CuZr2 has no bandgap: it is a metal.

The bandgap of ZrS2 is 1.68 eV.